Reported measurements

Measurements on GaP (averaged mass of a single valley) yield an electron mass of 0.58 m_e. Measurements on GaP (longitudinal, 298 K) yield an electron mass of 4.8 m_e.